## K0.49Na0.49Li0.02NbO3 (ceramic, perovskite, textured, F001 40%)
Experimental results
piezoelectric coefficient d33: 280 pC/N

## Pb(Zr0.4Ti0.6)O3 (film, epitaxial film on SrTiO3 (100), converse effect, zero DC bias, 17 kHz, along c)
Experimental results
piezoelectric coefficient d33: 45 pC/N

## BaTiO3 (ceramic, poled, 298 K)
Experimental results
piezoelectric coefficient d33: 149 pC/N

## PbMg0.225Nb0.45Ti0.325O3 (ceramic, 98% <001> textured, 1% BaTiO3 template, along [001])
Experimental results
piezoelectric coefficient d33: 1000 pC/N